Values from experiment

## KH2PO4 (373 K)
Measured results
piezoelectric coefficient e36: 0.097 C/m²

## KH2PO4 (133 K)
Measured results
piezoelectric coefficient e36: 1.58 C/m²

## KH2AsO4 (298 K)
Measured results
piezoelectric coefficient e36: 0.14 C/m²